Reported measurements

Experiments find that AlN (ceramic, density 3.23 g/cm3) has a transverse speed of sound of 6.3 km/s.
Experiments find that GaAs (n-type, piezoelectrically active shear wave, along [110]) has a transverse speed of sound of 3.4 km/s.
Experiment gives MnO (isotropic average from elastic moduli, 300 K) a transverse speed of sound of 3.6 km/s.
Experiments find that ZnO (293 K) has a transverse speed of sound of 2.8 km/s.
Experiment gives GaAs (low temperature, along [100]) a transverse speed of sound of 3.4 km/s.
Experiment gives CaMgSi2O6 (diopside, displacement along [010], along [001]) a transverse speed of sound of 4.5 km/s.
Experiments find that Gd has a transverse speed of sound of 1.7 km/s.
Experiments find that CaCO3 (R-3c, calcite, displacement along [-12-10], along [10-10]) has a transverse speed of sound of 4 km/s.
Experiment gives W (cubic, along [100], 298 K) a transverse speed of sound of 2.8 km/s.
Experiment gives Cd (hexagonal, polarised along [010], along [100], 293 K) a transverse speed of sound of 2 km/s.
Experiment gives Mg0.8Fe0.2SiO3 (enstatite (pyroxene)) a transverse speed of sound of 4.7 km/s.
Experiment gives Mg1.86Fe0.14SiO4 (olivine, displacement along [-101], along [101]) a transverse speed of sound of 5.5 km/s.